Reported measurements

ErFe1.2Mn0.8H4.53 by measurement -> unit cell a = 7.974 Å
Y0.6Ca0.4Ba1.6Sr0.4Cu3O6.05 (polycrystal, tetragonal RE-123 structure) by measurement -> unit cell a = 3.854 Å, c = 11.709 Å
Cr3P (Fe3P type) by measurement -> unit cell a = 9.15 Å, c = 4.57 Å
KIO4 (I41/a, powder, scheelite, 353 K) by measurement -> unit cell a = 5.744 Å, c = 12.659 Å
ZnFe2O4 (Fd-3m, spinel, synthetic) by measurement -> unit cell a = 8.441 Å
SiO2 (α-tridymite, orthorhombic) by measurement -> unit cell a = 16.3 Å, b = 17.1 Å
Sb2O5(H2O)4.3 (powder, crystalline antimonic acid (cubic)) by measurement -> unit cell a = 10.25 Å
BaAl2O4 (P63, powder, hexagonal) by measurement -> unit cell a = 10.447 Å, c = 8.795 Å
NaLiSO4 (high-temperature, bcc anion lattice, 829 K) by measurement -> unit cell a = 5.77 Å
Cs3Bi(NO2)6 (Fm-3, K3Co(NO2)6 type) by measurement -> unit cell a = 11.19 Å
Na2MgSiO4 (superstructure cell) by measurement -> unit cell b = 10.968 Å
Mg8Si12O30(OH)4(H2O)12 (powder, sepiolite) by measurement -> unit cell a = 13.4 Å, b = 26.8 Å, c = 5.28 Å